Table 5. Forbidden gap of some solids
Material	E_g (eV)
Rh₃Y₇	0
Y₂Rh₃Sn₅	0